Laboratory data

CsH2AsO4 (tetragonal, unclamped, along c) | experimental | static permittivity 29
CdS (P63mc, wurtzite) | experimental | static permittivity 8.64
Mg2Al4Si5O18 (ceramic, at microwave frequency) | experimental | static permittivity 6.2
KMg3AlSi3O10(OH)2 (phlogopite, microwave or radio frequency, along c) | experimental | static permittivity 6
BaTiO3 (ceramic, commercial piezoelectric ceramic) | experimental | static permittivity 1700
K2CrO4 (powder, at 63 MHz, powder value converted to compact solid, 291 K) | experimental | static permittivity 7.31
CaCO3 (aragonite, along a) | experimental | static permittivity 9.8
PbTe (approximate value) | experimental | static permittivity 360
K0.4608Na0.4992Bi0.02Ag0.02Nb0.912Sb0.048Zr0.04O3 (ceramic, at 1 kHz, approximate) | experimental | static permittivity 2600
SiO (film, at 1-1000 kHz, evaporated) | experimental | static permittivity 6
SrTiO3 (cubic) | experimental | static permittivity 310
BaTiO3 (ceramic, eps33, constant stress (free), poled ceramic, along poling axis, along c) | experimental | static permittivity 1700
TiO2 (tetragonal, in the basal plane) | experimental | static permittivity 86
TiO2 (P42/mnm, rutile, at 100 MHz, varies critically with stoichiometry, along c, 293 K) | experimental | static permittivity 170
La3Ga5.5Ta0.5O14 (langasite type, in the basal plane) | experimental | static permittivity 18.27
Al2O3 (ceramic) | experimental | static permittivity 9.8